Laboratory data

TiSi2 (orthorhombic, TiSi2 type, along b, 298 K) by measurement -> resistivity 10 μΩ cm